Reported measurements

formula	reflectance (measured) [%]
Cu2FeSnS4 (at 546 nm, stannite, natural mineral, Ro, in the basal plane)	27
Co (at 1060 nm)	68
Bi2Te3 (at 10000 nm, smooth surface)	65
Fe0.898S (at 470 nm, hexagonal pyrrhotite, 47.3 at. % metals, along c)	36
Zr (at 9000 nm, polished surface)	94
Pd2SnCu (Pmmm, at 580 nm, cabriite, R2, polarised, natural mineral)	56
Mo (at 800 nm)	52
Fe2O3 (at 546 nm, hematite, R2, minimum for polarised light, in air)	26
SiO2 (amorphous, at 589.3 nm, fused silica, 293 K)	3.5
Ag4Pd3Te4 (at 400 nm, sopcheite, R1 of anisotropic polished section)	35
Al3Mg2 (at 578 nm)	84
Fe3S4 (smythite, visible light)	34
Fe3O4 (at 589.3 nm)	21
Cr (at 700 nm, polished surface, 293 K)	57
Al (at 413 nm)	92
FeAs2 (loellingite, approximate, visible light)	55
Pt (at 546 nm, native platinum, cubic, natural mineral, may contain Fe)	70
Sb (at 2000 nm, polished, near-normal incidence)	60
W (at 589 nm, computed from measured optical constants)	54
Bi2S3 (at 540 nm, bismuthinite, maximum)	50
Re (at 589 nm, abraded surface)	58
Ag2Hg3 (Im-3m, at 640 nm, moschellandsbergite (γ-phase silver amalgam), cubic)	82
Pd (film, at 1610 nm)	87
Pb4FeSb6S14 (jamesonite, white light (3050 K source), relative to pyrite 54.5%, mean over orientations, 298 K)	38